- Ca5Si6O16(OH)2(H2O)4 (C2221, tobermorite, synthetic, from X-ray cell): density (measured) 2.58 g/cm³
- Na3AsS3 (P213): density (measured) 2.47 g/cm³
- K3Cr(CN)6: density (measured) 1.71 g/cm³
- Ag7GeSe5I (cubic, calculated from X-ray cell, 100 K): density (measured) 6.799 g/cm³